Experimental results

LiCr0.3Fe0.7O2 (approximate) | experimental | Néel temperature 40 K
KMnCl3 (tetragonal) | experimental | Néel temperature 100 K
BaYCuFeO5 | experimental | Néel temperature 446 K
TbCu4Ag (F-43m, polycrystal, AuBe5 type) | experimental | Néel temperature 16.5 K
CsCoCl3 (upper of two magnetic transitions) | experimental | Néel temperature 20.82 K
Ce(Pt0.95Pd0.05)6Al3 (polycrystal) | experimental | Néel temperature 1.8 K
Cr2Se3 (α) | experimental | Néel temperature 43.3 K
DyVO4 (approximate; zircon type distorted below 13.8 K) | experimental | Néel temperature 3 K
UCoNiSi2 (I4/mmm, ThCr2Si2 type) | experimental | Néel temperature 115 K
BaNi2(AsO4)2 (R-3) | experimental | Néel temperature 18.5 K
Mn3NiN (perovskite) | experimental | Néel temperature 262 K
TlMnCl3 | experimental | Néel temperature 113 K
NdFeO3 | experimental | Néel temperature 693 K
Co(NH4)2(SO4)2(H2O)6 (order probably antiferromagnetic) | experimental | Néel temperature 0.084 K
Na2NiAlF7 (weberite) | experimental | Néel temperature 18 K
DyMnO3 (Mn sublattice, incommensurate collinear order) | experimental | Néel temperature 39 K
ErMn6Al6 (I4/mmm, ThMn12 type, rare-earth moments order) | experimental | Néel temperature 2.6 K
NpC (NaCl type, ferromagnetic below 220 K) | experimental | Néel temperature 310 K
Y2Ru2O7 (Fd-3m, pyrochlore, glassy character) | experimental | Néel temperature 76 K
FeF3 (HTB) | experimental | Néel temperature 110 K
Cr2O3 (α) | experimental | Néel temperature 307 K
Mn(NH4)2(SO4)2(H2O)6 | experimental | Néel temperature 0.176 K
UNiAl | experimental | Néel temperature 19 K
GdMnO3 (orthorhombic, onset of spiral magnetic phase) | experimental | Néel temperature 47 K
Dy2O2Bi (I4/mmm, powder, ThCr2Si2 type) | experimental | Néel temperature 10.8 K
GdBa2Cu3O7 (Gd sublattice ordering) | experimental | Néel temperature 2.22 K
PrFeAsO (Cmme, polycrystal, orthorhombic, Fe sublattice, spin-density wave) | experimental | Néel temperature 127 K
Sr2MnWO6 (B-site ordered perovskite) | experimental | Néel temperature 13 K
TlMnF3 (Pm-3m, cubic) | experimental | Néel temperature 77 K
FeBO3 (R-3c) | experimental | Néel temperature 348 K
CuCl0.95Br0.05LaNb2O7 (P4/mmm) | experimental | Néel temperature 7 K
Ce (β) | experimental | Néel temperature 14 K